Measured properties

- K2SO4: melting point (measured) 1080 °C
- GaBr3: melting point (measured) 125 °C
- P (violet, sublimes below this at 1 atm): melting point (measured) 590 °C
- Cs3VOCl5: melting point (measured) 509 °C